It takes 2.24 eV to lift an electron across the band gap of Sr2SnSe3F2.

CuCrSnSe4 and germanium diselenide (GeSe2) have band gaps of 0.5 and 2.5 eV, respectively.

SeTh is a metallic conductor, and has no band gap.